Measured properties

formula & method & spontaneous polarisation [μC/cm²] \\
\hline
Bi4Ti3O12 (monoclinic layered perovskite, along c, 298 K) & experiment & 4 \\
LiNbO3 & experiment & 75 \\
(NH4)3MoO3F3 (298 K) & experiment & 3 \\
BiFeO3 (film, saturation polarization, approximate value) & experiment & 90 \\
BaTiO3 (at the Curie temperature) & experiment & 18 \\
BaTiO3 (tetragonal perovskite) & experiment & 27 \\
Sr2.5Ba2.5Nb10O30 (298 K) & experiment & 25 \\
NH4Fe(SO4)2(H2O)12 (maximum) & experiment & 0.4 \\
KNO3 (R3m, along [001]) & experiment & 8 \\
Zn0.9Li0.1O (ceramic, wurtzite, partly oriented ceramic, sample-dependent, not corrected for orientation, 10 Hz, 298 K) & experiment & 0.52 \\
Pb(Zr0.52Ti0.48)O3 (film, perovskite, saturation polarisation from loop at 1 kHz, polycrystalline film) & experiment & 23.85 \\
Fe3O4 (film, magnetite, low temperature, charge-ordered state) & experiment & 12 \\